Researchers measured Ta (Im-3m, bcc, 298 K) and found that its heat capacity is 25 J/(mol K).

When PdS2 (298.15 K) is measured, the heat capacity is 66 J/(mol K).